Laboratory data

- Lu (hP): melting point (measured) 1936 K
- Sc (Im-3m, β, body-centered cubic): melting point (measured) 1812 K